Values from experiment

When Sn24P19.3Br6.1I1.9 (clathrate-I) is measured, the unit cell is a = 10.84 Å.
Researchers measured NH4CrO3F (orthorhombic) and found that its unit cell is a = 7.56 Å, b = 9.1 Å, c = 6.02 Å.
When Zn2TiO4 (Fd-3m, spinel) is measured, the unit cell is a = 8.41 Å.
When YOF (P4/nmm, γ, PbFCl type) is measured, the unit cell is a = 3.94 Å, c = 5.47 Å.
Researchers measured InTb3C (Pm-3m, cubic antiperovskite) and found that its unit cell is a = 4.92 Å.
Researchers measured KLi2BO3 and found that its unit cell is a = 7.97 Å, b = 6.43 Å, c = 6.46 Å.
When Cu2S (P63/mmc, high chalcocite, hexagonal, high-temperature phase, above 103 C) is measured, the unit cell is c = 6.68 Å.
When Ga0.49In0.51P is measured, the unit cell is a = 5.65 Å.
When Tl2SnCl6 (Fm-3m, K2PtCl6 type (J1_1)) is measured, the unit cell is a = 9.99 Å.
When NaOCN (298 K) is measured, the unit cell is a = 3.59 Å, c = 15.11 Å.
Researchers measured Cs (bcc, 173 K) and found that its unit cell is a = 6.08 Å.
Researchers measured Cd3V4(PO4)6 and found that its unit cell is a = 12.45 Å, b = 12.55 Å, c = 6.49 Å.
Researchers measured W2Zr (cubic) and found that its unit cell is a = 7.62 Å.
When Ac2O3 (P-3m1, La2O3 type) is measured, the unit cell is a = 4.08 Å, c = 6.3 Å.
Researchers measured Pb3Bi2S6 (xilingolite, monoclinic, natural mineral) and found that its unit cell is b = 4.08 Å.
When Zn(ClO4)2(H2O)6 (orthorhombic) is measured, the unit cell is a = 7.76 Å, b = 13.44 Å, c = 5.2 Å.
Researchers measured Ag2Se (high naumanite, cubic) and found that its unit cell is a = 4.99 Å.
Researchers measured CoSi2 (Fm-3m, fluorite, 298 K) and found that its unit cell is a = 5.36 Å.
When CuIn0.8Ga0.2Se2 (I-42d, chalcopyrite) is measured, the unit cell is a = 5.73 Å, c = 11.44 Å.
When La0.67Ca0.33CoO3 (ceramic, cubic perovskite, pseudocubic cell, slight rhombohedral distortion, oxygen content nominal) is measured, the unit cell is a = 3.81 Å.
When LiIn (I41/amd, powder, tetragonally distorted NaTl type, 100 K) is measured, the unit cell is a = 4.78 Å, c = 6.77 Å.
When Pt3I8 (P41212) is measured, the unit cell is a = 11.66 Å, c = 10.68 Å.
Researchers measured FeAsO4(H2O)2 (scorodite) and found that its unit cell is b = 10.33 Å, c = 8.94 Å.
When PuNi5 (P6/mmm, CaZn5 type, Pu-rich limit) is measured, the unit cell is a = 4.87 Å.
Researchers measured NiCoFe (Fm-3m, fcc) and found that its unit cell is a = 3.57 Å.
When Co0.247Cr0.247Cu0.124Fe0.159Ni0.222 (polycrystal, fcc, dendrite phase in two-phase clad layer, local EDS composition) is measured, the unit cell is a = 3.59 Å.
Researchers measured Na2B4O5(OH)4(H2O)8 (borax, 297 K) and found that its unit cell is a = 11.88 Å, b = 10.65 Å, c = 12.21 Å.
Researchers measured Cu2ZnSiSe4 (orthorhombic wurtz-stannite) and found that its unit cell is a = 7.83 Å, b = 6.73 Å, c = 6.44 Å.
When ZnCr2O4 (Fd-3m, H1_1 (spinel type)) is measured, the unit cell is a = 8.33 Å.
When Fe0.968Sn0.032 (α, Sn-saturated at 600 C, 6.5 wt% Sn) is measured, the unit cell is a = 2.89 Å.
Researchers measured RbHS3O10 (orthorhombic) and found that its unit cell is a = 8.91 Å, b = 10.95 Å, c = 8.39 Å.
Researchers measured Gd5Ba7Cu12O26 (oxygen content 26-δ) and found that its unit cell is a = 3.87 Å, b = 3.88 Å, c = 46.51 Å.